Experimental results

| formula | melting point [°C], experimental |
|---|---|
| Pt0.826Rh0.174 | 1853 |
| TaC (cubic) | 4000 |
| K1.4Na2.6P2O7 (solid solution at melting-curve minimum) | 875 |
| PtAl | 1554 |
| CaFe2O4 (incongruent, dissociates on melting) | 1215 |
| U (γ, body-centered cubic) | 1132.3 |
| LiBi4Cl13 (α) | 224 |
| Sr (rounded to nearest 10 C) | 770 |